{"formula": "Zr (293 K)", "source": "lab-measured", "density [g/cm³]": 6.5}
{"formula": "SnO2", "source": "lab-measured", "density [g/cm³]": 7}
{"formula": "MnO2 (given as specific gravity)", "source": "lab-measured", "density [g/cm³]": 5}
{"formula": "Ca4Mn3Si8O20(OH)6(H2O)2 (orlymanite, calculated from X-ray cell)", "source": "lab-measured", "density [g/cm³]": 2.9}
{"formula": "Al2O3 (polycrystal, α, fibre)", "source": "lab-measured", "density [g/cm³]": 3.9}
{"formula": "InP (F-43m, sphalerite)", "source": "lab-measured", "density [g/cm³]": 4.8}
{"formula": "CaSiO3 (Pm-3m, cubic perovskite, zero-pressure value from Birch-Murnaghan fit to high-pressure data)", "source": "lab-measured", "density [g/cm³]": 4.3}
{"formula": "USi2 (β)", "source": "lab-measured", "density [g/cm³]": 9.2}
{"formula": "TeI (C2/m, β)", "source": "lab-measured", "density [g/cm³]": 5.6}
{"formula": "GeO2 (quartz form)", "source": "lab-measured", "density [g/cm³]": 4.3}
{"formula": "CsCr(SO4)2(H2O)12 (alum)", "source": "lab-measured", "density [g/cm³]": 2}
{"formula": "IrBiTe (pyrite type, 298 K)", "source": "lab-measured", "density [g/cm³]": 13}
{"formula": "HgSe (F-43m, zincblende)", "source": "lab-measured", "density [g/cm³]": 8.3}
{"formula": "CaTiSiO5 (sphene)", "source": "lab-measured", "density [g/cm³]": 3.5}
{"formula": "Pr2Si2O7 (P21/c, powder, type G (pseudo-orthorhombic, P21/n))", "source": "lab-measured", "density [g/cm³]": 4.9}
{"formula": "RbI", "source": "lab-measured", "density [g/cm³]": 3.6}
{"formula": "Pb (cubic, 160 K)", "source": "lab-measured", "density [g/cm³]": 11}
{"formula": "MgO (whisker)", "source": "lab-measured", "density [g/cm³]": 3.6}
{"formula": "Na8Si46 (Pm-3n, powder, type I clathrate, X-ray density from lattice constant)", "source": "lab-measured", "density [g/cm³]": 2.3}
{"formula": "SiO2 (low tridymite (monoclinic), 293 K)", "source": "lab-measured", "density [g/cm³]": 2.3}
{"formula": "CaMg(CO3)2 (R-3, dolomite, given as specific gravity)", "source": "lab-measured", "density [g/cm³]": 2.9}
{"formula": "Na4SiO4", "source": "lab-measured", "density [g/cm³]": 2.5}
{"formula": "YTaO4 (M' monoclinic, lightly doped phosphor)", "source": "lab-measured", "density [g/cm³]": 7.5}
{"formula": "K3Na(SO4)2 (rhombohedral)", "source": "lab-measured", "density [g/cm³]": 2.7}